Experimental results

Q: What Néel temperature has been measured for Mn3NiN (approximate value, sample possibly nitrogen deficient)?
A: 250 K.

Task: give the experimental result for Rb2MnF4.
Answer: Néel temperature 38.5 K

Task: give the experimental result for CeP (Fm-3m, NaCl type, approximate).
Answer: Néel temperature 10 K

Q: What Néel temperature has been measured for CeNiGe3 (Cmmm, SmNiGe3 type)?
A: 5.5 K.